Laboratory data

When Fe3Si2O5(OH)4 (greenalite) is measured, the unit cell is a = 5.555 Å, b = 9.61 Å, c = 7.2 Å.

When CuInSe2 (tetragonal) is measured, the unit cell is a = 5.784 Å.

When GdNi2.67Sn5.44 (Im-3) is measured, the unit cell is a = 11.854 Å.

When Ca3(AsO4)2(H2O)10 (rauenthalite) is measured, the unit cell is a = 12.564 Å, b = 12.169 Å, c = 6.195 Å.